Laboratory data

formula	resistivity (measured) [μΩ cm]
Hf (273 K)	35.7
Cu0.983Au0.017 (alloy, composition converted from wt%, 300 K)	2.59
WTe2 (298 K)	2870
HfSi2	45
Sc (P63/mmc, hcp, along c, 298 K)	30
Sn (commercially pure, 293 K)	11.5
U (Cmcm, alpha, 300 K)	30
Ag (conductor metal, 293 K)	1.626